When ZrN is measured, the superconducting temperature is 11 K.
Researchers measured NbOs (I-43m, alpha-Mn type, cI58) and found that its superconducting temperature is 2.86 K.
When Zr2Co is measured, the superconducting temperature is 6.3 K.
Researchers measured KBi2 and found that its superconducting temperature is 3.6 K.
Researchers measured K2RbC60 (fcc) and found that its superconducting temperature is 21.8 K.
Researchers measured NbN0.86C0.08 (Fm-3m, B1 (NaCl), onset; analysed composition, O:Nb 0.0002) and found that its superconducting temperature is 16.8 K.
When TlSrLaCuO5 (approximate maximum value) is measured, the superconducting temperature is 40 K.
Researchers measured Ir and found that its superconducting temperature is 0.1 K.
When V24Re76 (sigma) is measured, the superconducting temperature is 4.52 K.
When V3(Ga0.975Bi0.025) (Pm-3n, Cr3Si type) is measured, the superconducting temperature is 14.7 K.
Researchers measured ZrRuP (P-62m, hexagonal ZrRuSi type (ordered Fe2P), onset) and found that its superconducting temperature is 13 K.
When PbSb is measured, the superconducting temperature is 6.6 K.
When Sm1.2Mo6Se8 (Chevrel phase, rhombohedral) is measured, the superconducting temperature is 6.8 K.
Researchers measured Nb3Ge (cubic) and found that its superconducting temperature is 23.2 K.
When YBa2(Cu0.98Zn0.02)3O7 is measured, the superconducting temperature is 60 K.
When Mg0.47Tl0.53 (Pm-3m, B2, composition approximate) is measured, the superconducting temperature is 2.75 K.
When YBa2Cu3O7 (film, zero resistance, zero field, epitaxial c-axis film on SrTiO3) is measured, the superconducting temperature is 90 K.
When Ta10Mo22Cr13Re35Ru20 (P42/mnm, σ) is measured, the superconducting temperature is 3.98 K.
Researchers measured Fe3Si5Y2 (tP40 (Fe3Sc2Si5)) and found that its superconducting temperature is 2.4 K.
Researchers measured Mo (film, ion-beam sputtered with Kr) and found that its superconducting temperature is 6.8 K.
Researchers measured AlLa3 (P63/mmc, DO19) and found that its superconducting temperature is 6.16 K.
When Pb0.9Mo6S7.5 is measured, the superconducting temperature is 15.2 K.
When La80Al20 (amorphous) is measured, the superconducting temperature is 3.84 K.
Researchers measured Bi2Sr2Ca2Cu3O10 (2223, oxygen-deficient, O10-delta) and found that its superconducting temperature is 110 K.
When EuBa2Cu3O7 (oxygen content 6+delta) is measured, the superconducting temperature is 95 K.
When NbN (Fm-3m, sodium chloride structure) is measured, the superconducting temperature is 14.5 K.
Researchers measured Nb (crystalline element) and found that its superconducting temperature is 9.25 K.
When YBa2Cu3O7 (film, film on YSZ-buffered r-cut sapphire) is measured, the superconducting temperature is 87.5 K.
Researchers measured La1.85Sr0.15Cu0.975Ni0.0125Zn0.0125O4 (onset, nominal oxygen content) and found that its superconducting temperature is 8 K.
When Nb3Sn (polycrystal, A15, midpoint, doped with 0.4 at.% Zr) is measured, the superconducting temperature is 17.7 K.
Researchers measured In (pure bulk) and found that its superconducting temperature is 3.405 K.
When Br3Mo6Se5 (hP15 (Mo6PbS8 type)) is measured, the superconducting temperature is 7.1 K.